Values from experiment

## WSi2
Measured results
bulk modulus: 222 GPa

## IrAs3 (Im-3, skutterudite)
Measured results
bulk modulus: 150 GPa

## MgSiO3 (perovskite, K' assumed 4)
Measured results
bulk modulus: 254 GPa

## Al (approximate typical value)
Measured results
bulk modulus: 70 GPa

## AlPO4 (berlinite, isothermal, K' assumed 4)
Measured results
bulk modulus: 36 GPa

## Mg2SiO4 (Fd-3m, ringwoodite, extrapolated value)
Measured results
bulk modulus: 185 GPa

## GeO2 (P42/mnm, argutite, isothermal)
Measured results
bulk modulus: 258 GPa

## BaTe (Fm-3m, NaCl type, mean cation polyhedral modulus, equals crystal's by symmetry)
Measured results
bulk modulus: 30.5 GPa

## YBa2Cu3O6.6 (powder)
Measured results
bulk modulus: 112 GPa

## MgSiO3 (R-3, ilmenite structure, adiabatic, 298 K)
Measured results
bulk modulus: 212 GPa

## Mg2SiO4 (wadsleyite (β))
Measured results
bulk modulus: 166 GPa

## (Mg0.91Fe0.081)2SiO4 (olivine, adiabatic, Hill average of single-crystal constants, 298 K)
Measured results
bulk modulus: 128.09 GPa